When Li0.6Fe2.3Sb0.1O4 is measured, the Curie temperature is 885 K.
When Cd0.8Mn2.2O4 is measured, the Curie temperature is 5 K.
Researchers measured Co2TiSn (Fm-3m, Heusler, L2_1) and found that its Curie temperature is 370 K.
Researchers measured La0.7Ca0.15Sr0.15MnO3 and found that its Curie temperature is 323 K.
When BaNiFe6O11 (Y-type hexaferrite) is measured, the Curie temperature is 660 K.
When Sr2FeMoO6 (double perovskite) is measured, the Curie temperature is 385 K.
When La0.7Ca0.15Sr0.15Mn0.9Fe0.1O3 is measured, the Curie temperature is 244.5 K.
When GdNiIn (P-62m, ZrNiAl type) is measured, the Curie temperature is 94 K.
Researchers measured La0.7Sr0.3MnO3 and found that its Curie temperature is 338 K.
Researchers measured Co (Fm-3m, fcc) and found that its Curie temperature is 1388 K.
When Fe2C (epsilon carbide, hcp) is measured, the Curie temperature is 653 K.
When Fe4N (γ') is measured, the Curie temperature is 763 K.
When GdCo2 (crystalline compound, not amorphous) is measured, the Curie temperature is 409 K.
Researchers measured Gd0.33Cu0.67 (amorphous) and found that its Curie temperature is 53 K.
When MnCr2O4 (spinel, ferrimagnetic ordering) is measured, the Curie temperature is 51 K.
Researchers measured ErPt2 and found that its Curie temperature is 3 K.